Experiment gives FeZn2(SO4)3(H2O)18 (at 589 nm, bianchite, single tabulated value) a refractive index of 1.494.

Experiment gives CdGeAs2 (long-wavelength electronic limit n_inf, extrapolated, in the basal plane) a refractive index of 3.522.

Experiment gives As2Se3 (amorphous, at 785 nm) a refractive index of 3.05.

Experiments find that Na4P2O7(H2O)10 (at 589 nm, anisotropic crystal) has a refractive index of 1.4525.